As measured, LiF (Fm-3m, rocksalt, low-temperature value, calorimetric) is found to have a Debye temperature of 732 K. As measured, Se (low-temperature value) is found to have a Debye temperature of 150 K. LaB6 was studied experimentally, and its Debye temperature equals 396 K. As measured, AuAl2 (Fm-3m, CaF2 type, from 1.4-4.2 K heat capacity, calorimetric) is found to have a Debye temperature of 297 K.